Values from experiment

Ba (Im-3m, bcc (A2)) | measured | work function 2.6 eV
W (average of many determinations) | measured | work function 4.5 eV
SnO2 | measured | work function 4.9 eV
SiC (P63mc, (0001) face, 6H) | measured | work function 4.5 eV
Pt (fcc) | measured | work function 5.3 eV
Dy2O3 (apparent, from Richardson plot) | measured | work function 2.1 eV
SrB6 | measured | work function 2.7 eV
ZnO (catalyst support, n-type) | measured | work function 4.6 eV
Pr2O3 (apparent, from Richardson plot) | measured | work function 1.9 eV
As (polycrystal, flagged as not well substantiated) | measured | work function 3.8 eV
W (effective Richardson-Dushman value, from emission slope) | measured | work function 4.5 eV
CaB6 (thermionic) | measured | work function 2.9 eV
Bi (polycrystal, not well substantiated) | measured | work function 4.2 eV
Cu | measured | work function 4.5 eV
UO2 | measured | work function 3.1 eV
GaAs (p-type) | measured | work function 4.7 eV
W ((411) face, 78 K) | measured | work function 4.4 eV
K (Im-3m, bcc) | measured | work function 2.2 eV
Cs | measured | work function 2.1 eV
Al (vacuum work function) | measured | work function 4.2 eV
Te (approximate, surface state affects value) | measured | work function 4.7 eV
W ((611) face, bcc) | measured | work function 4.3 eV
ZrB2 (probably effective work function) | measured | work function 3.7 eV
Tl (average of many determinations) | measured | work function 3.7 eV
Ge ((111) face, cleaved surface, 300 K) | measured | work function 4.8 eV
C (P63/mmc, graphite) | measured | work function 4.8 eV
Tl (relatively uncertain value) | measured | work function 3.8 eV
Sc2O3 (effective work function at T, 1700 K) | measured | work function 4 eV
Ag (Fm-3m, (111) face, fcc) | measured | work function 4.7 eV
Sn (I41/amd, A5) | measured | work function 4.1 eV
Mn (average over several experimental determinations) | measured | work function 3.8 eV
Ho | measured | work function 3.2 eV